Values from experiment

## CeCrB4 (Pbam, modified Curie fit, 1.8-400 K, for Ce)
Experimental results
effective paramagnetic moment: 0.6 μB

## Ni (Curie-Weiss fit above Tc, for Ni)
Experimental results
effective paramagnetic moment: 1.62 μB

## Ni0.9107Cu0.0187Si0.0706 (fcc, modified Curie-Weiss fit with Pauli term, for Ni)
Experimental results
effective paramagnetic moment: 1.209 μB

## OsCl2 (from susceptibility, for Os)
Experimental results
effective paramagnetic moment: 0.4 μB

## ErFe4P12 (Im-3, filled skutterudite, for Er)
Experimental results
effective paramagnetic moment: 9.59 μB

## TaBr3 (for Ta)
Experimental results
effective paramagnetic moment: 1 μB

## La0.5Ca0.5MnO3 (Curie-Weiss fit at 1610 Oe, for Mn)
Experimental results
effective paramagnetic moment: 5.26 μB

## CuCl2(H2O)2 (orthorhombic, for Cu)
Experimental results
effective paramagnetic moment: 1.9 μB

## VCl2(H2O)2 (for V, 196 K)
Experimental results
effective paramagnetic moment: 2.92 μB

## La0.55Th0.45 (polycrystal, fcc, dilute Ce impurities in this host, host susceptibility subtracted, Curie-Weiss fit, for Ce)
Experimental results
effective paramagnetic moment: 2.48 μB

## UGa2 (for U)
Experimental results
effective paramagnetic moment: 3.2 μB

## Li4NpO5 (for Np, 100 to 300 K)
Experimental results
effective paramagnetic moment: 0.46 μB

## UPd2Al3 (Curie-Weiss fit above 500 K, for U, along [10-10])
Experimental results
effective paramagnetic moment: 3.6 μB

## EuRu4P12 (Im-3, filled skutterudite, Curie-Weiss fit above 50 K, for Eu, along [110])
Experimental results
effective paramagnetic moment: 7.81 μB

## Pd0.951Mn0.049 (polycrystal, fit up to 40 K, for Mn)
Experimental results
effective paramagnetic moment: 7.6 μB

## Y2Mo2O7 (Fd-3m, polycrystal, pyrochlore, fit 300 to 1000 K, for Mo)
Experimental results
effective paramagnetic moment: 2.55 μB

## La0.7Sr1.3CoO4 (powder, K2NiF4 type, Curie-Weiss fit above 600 K, for Co)
Experimental results
effective paramagnetic moment: 3.72 μB

## VCl2(H2O)2 (for V, 298 K)
Experimental results
effective paramagnetic moment: 3.24 μB

## UPd2Si2 (I4/mmm, ThCr2Si2 type, for U)
Experimental results
effective paramagnetic moment: 2.88 μB

## (NH4)2Fe(SO4)2(H2O)6 (for Fe, 80 K)
Experimental results
effective paramagnetic moment: 5.4 μB

## NdIr4P9Ge3 (Im-3, filled skutterudite, for Nd)
Experimental results
effective paramagnetic moment: 2.54 μB

## Cs2NaHoCl6 (for Ho, 15 to 80 K)
Experimental results
effective paramagnetic moment: 10.38 μB

## HoAl2 (for Ho)
Experimental results
effective paramagnetic moment: 10.8 μB

## Cs2ReOCl5 (room-temperature value, spin pairing, for Re, 298 K)
Experimental results
effective paramagnetic moment: 0.43 μB

## V2O3 (fit above 500 K, with constant term, for V, in the basal plane)
Experimental results
effective paramagnetic moment: 2.603 μB

## Tb0.05Y0.95Ni2B2C (for Tb, in the basal plane)
Experimental results
effective paramagnetic moment: 9.6 μB

## Ho0.8Gd0.2Al2 (average over both rare earths)
Experimental results
effective paramagnetic moment: 10 μB

## Gd4Au (amorphous, splat-cooled foil, high-temperature Curie-Weiss fit, for Gd)
Experimental results
effective paramagnetic moment: 8.9 μB

## TbSe (Fm-3m, for Tb)
Experimental results
effective paramagnetic moment: 9.8 μB

## CaLaBaCu2.79Fe0.21O7 (Curie-Weiss fit 80-300 K, whole moment assigned to Fe, for Fe)
Experimental results
effective paramagnetic moment: 3.832 μB

## Mn1.8Al0.2O3 (Ia-3, β-Mn2O3 type, cubic, for Mn, 100 to 300 K)
Experimental results
effective paramagnetic moment: 4.8 μB

## Nd (α, for Nd)
Experimental results
effective paramagnetic moment: 3.3 μB